Experimental results

- ScN: melting point (lab-measured) 2922 K
- Cu2S (I): melting point (lab-measured) 1400 K
- Zr (Im-3m, bcc β): melting point (lab-measured) 2128 K
- ZnLi(PO3)3 (long-chain polyphosphate, incongruent): melting point (lab-measured) 951 K